When (NH4)Fe(SO4)2(H2O)12 (Pa-3, lonecreekite) is measured, the melting point is 40 °C.
When YbB6 (Pm-3m, cubic, CsCl type) is measured, the melting point is 2370 °C.
Researchers measured (NH4)2O (solid) and found that its melting point is -79 °C.
Researchers measured WC (WC type) and found that its melting point is 2720 °C.
Researchers measured TiO2 (ceramic) and found that its melting point is 1840 °C.
When Cu (cast pure copper) is measured, the melting point is 1080 °C.
When TlClO4 is measured, the melting point is 505 °C.
Researchers measured Na2S2O7 (dissociates in air, losing SO3) and found that its melting point is 399 °C.